Values from experiment

Th3P4 by measurement -> linear thermal expansion coefficient 11 10⁻⁶/K
Au (annealed) by measurement -> linear thermal expansion coefficient 14.2 10⁻⁶/K
Cu (Fm-3m, fcc (A1)) by measurement -> linear thermal expansion coefficient 16.45 10⁻⁶/K
La0.33Sr0.67Cr0.33Fe0.67O3 (perovskite, in He, oxygen content 3-delta, 970 to 1120 K) by measurement -> linear thermal expansion coefficient 20.7 10⁻⁶/K
LaB6 (298 to 1273 K) by measurement -> linear thermal expansion coefficient 5.7 10⁻⁶/K
Si (Fd-3m, diamond cubic, 800 K) by measurement -> linear thermal expansion coefficient 4.151 10⁻⁶/K
Al (polycrystal, commercial purity, 99.5-99.7% Al) by measurement -> linear thermal expansion coefficient 24 10⁻⁶/K
GdBaCo2O5 (Pmmm, ceramic, in air, mean over linear region between room temperature and 900 C, oxygen content nominal) by measurement -> linear thermal expansion coefficient 21.3 10⁻⁶/K
CaCO3 (calcite, along c, 273 to 353 K) by measurement -> linear thermal expansion coefficient 26.3 10⁻⁶/K
C (Fd-3m, diamond, mean linear coefficient, 273 to 373 K) by measurement -> linear thermal expansion coefficient 1.3 10⁻⁶/K
Fe0.1Zr0.9V1.6P0.4O7 (cubic, nominal composition, oxygen vacancies likely, high-temperature range) by measurement -> linear thermal expansion coefficient -3.22 10⁻⁶/K
Ca10(PO4)6(OH)2 (film, hydroxyapatite, hexagonal, sprayed coating, 293 to 873 K) by measurement -> linear thermal expansion coefficient 15.2 10⁻⁶/K